Experimental results

Experiment gives CoOOH (2p3/2, for Co) a core-level binding energy of 779.9 eV.
Experiment gives MoO3 (3d5/2, referenced to adventitious C 1s at 284.9 eV, for Mo) a core-level binding energy of 232.4 eV.
Experiments find that CuInSe2 (I-42d, chalcopyrite, 4d5/2, relative to valence band maximum, for In, 298 K) has a core-level binding energy of 17.2 eV.
Experiment gives In2O3 (4p, for In) a core-level binding energy of 79 eV.
Experiments find that Zr2Co (3d5/2, relative to Fermi level, for Zr) has a core-level binding energy of 179 eV.
Experiments find that HfO2 (O 1s, average of database entries, for O) has a core-level binding energy of 530.2 eV.
Experiment gives CeCO3F (bastnaesite, C 1s, carbonate; natural La-bearing mineral, for C) a core-level binding energy of 289.78 eV.
Experiments find that TiO2 (film, Ti 2p3/2, as-deposited ion-assisted film, some suboxide present, for Ti) has a core-level binding energy of 458.7 eV.
Experiment gives WC (film, 4f5/2, CVD film, for W) a core-level binding energy of 33.91 eV.
Experiment gives Zr(HPO4)2(H2O) (α, O 1s, anhydrous oxygen component, for O) a core-level binding energy of 530.4 eV.
Experiments find that SnO (film, tetragonal, 1s, for O) has a core-level binding energy of 530.98 eV.
Experiments find that Mo2N (1s, for N) has a core-level binding energy of 397.55 eV.